Reported measurements

formula	unit cell (measured)
Al3(OH)3(PO4)2(H2O)5 (wavellite)	a = 9.63 Å, b = 17.34 Å, c = 6.99 Å
ZnMnO3 (cubic)	a = 8.35 Å
NaAlSi3O8 (low-albite, Al/Si ordered)	a = 8.14 Å, b = 12.79 Å, c = 7.16 Å
Ca3Co4O9 (misfit layered structure, b1 of first subsystem)	b = 4.569 Å
Hf3Sb (I-4, powder, Fe3P type)	a = 11.19 Å, c = 5.636 Å
BaO (Fm-3m, rock salt)	a = 5.53 Å
TaN (P6/mmm, CoSn type (B35))	a = 5.18 Å
LiMgSO4F (tavorite)	a = 5.162 Å
K3Rh(NO2)6 (J2_1 or related)	a = 10.65 Å
KMg3AlSi3O10F2 (fluorophlogopite 1M)	a = 5.31 Å, b = 9.195 Å, c = 10.136 Å
Cu5FeS4 (metastable bornite, cubic, 298 K)	a = 10.94 Å
FeTe0.8S0.2 (polycrystal, tetragonal, as-grown)	a = 3.816 Å, c = 6.245 Å
Fe2Ce2S5 (orthorhombic)	a = 3.952 Å, b = 16.33 Å, c = 11.26 Å
Cr5Si3B (P63/mcm, D8_8, approximate composition)	a = 7.06 Å, c = 4.73 Å
Cu4Bi7S12 (cuprobismutite)	a = 17.52 Å, b = 3.912 Å, c = 15.24 Å
W2C (hexagonal)	a = 2.98 Å, c = 4.71 Å
PbSc0.4333W0.2167Ti0.35O3 (Fm-3m, powder, perovskite, B-site ordered, doubled perovskite cell)	a = 8.059 Å
LaF3 (P63cm, same c for Z=6 and Z=2 cells, 290 K)	c = 7.352 Å
IrPSe (pyrite-type derivative, ordered, 298 K)	a = 5.798 Å
Co2VAl (Heusler)	a = 5.722 Å
V3O5 (monoclinic P21/c, 298 K)	a = 9.85 Å, b = 5.042 Å, c = 6.991 Å
Cr3P (tetragonal)	a = 9.144 Å, c = 4.569 Å
RhPO4 (α-CrPO4 type)	a = 10.397 Å, b = 13.112 Å, c = 6.393 Å
Sb2TeSe2 (R-3m, tetradymite type)	a = 4.115 Å